Experimental results

H2O (ice) | experimental | melting point 0 °C
NaF (Fm-3m, rock-salt) | experimental | melting point 993 °C
Pm2O3 | experimental | melting point 2350 °C
NbN (cubic (A1)) | experimental | melting point 2300 °C
NaReO4 | experimental | melting point 414 °C
CrSb (P63/mmc, NiAs type) | experimental | melting point 1100 °C
Hg3Te2I2 (monoclinic, incongruent) | experimental | melting point 501 °C
Mg2Sn (complex cubic) | experimental | melting point 783 °C
CaSiO3 (pseudowollastonite (α), congruent) | experimental | melting point 1540 °C
WO2Cl2 (orthorhombic) | experimental | melting point 265 °C
AlCl3 (sublimes at 183 C, so melts under own vapour pressure) | experimental | melting point 190 °C
Pt0.909Rh0.091 (liquidus) | experimental | melting point 1820 °C
TiAg (L1_0 (CuAu type), ordered f.c. tetragonal, incongruent (peritectic), approximate, ±20) | experimental | melting point 1025 °C
CsF (cubic) | experimental | melting point 703 °C
Mg(NO3)2(H2O)6 (monoclinic) | experimental | melting point 90 °C
Ce | experimental | melting point 795 °C
SbI3 (rhombohedral) | experimental | melting point 168 °C
FeO | experimental | melting point 1370 °C
PtZr2 | experimental | melting point 1727 °C
CeO2 | experimental | melting point 2397 °C
Pu | experimental | melting point 639 °C
MgSiO3 (clinoenstatite) | experimental | melting point 1557 °C
BaO | experimental | melting point 2010 °C
U4Sb3 | experimental | melting point 1799 °C
BeAl2O4 (alexandrite, Cr-doped laser crystal) | experimental | melting point 1870 °C
Zn3In2S6 (hexagonal) | experimental | melting point 1200 °C
BaGa2GeSe6 (trigonal) | experimental | melting point 880 °C
V | experimental | melting point 1895 °C
SO3 (γ) | experimental | melting point 16.86 °C
Y2Te3 | experimental | melting point 1525 °C
LiNbO3 (Li-deficient) | experimental | melting point 1260 °C
Li3GaF6 (α) | experimental | melting point 740 °C